Laboratory data

Researchers measured KF (cubic, 140 K) and found that its density is 2.5618 g/cm³.

When Cr2Al is measured, the density is 5.633 g/cm³.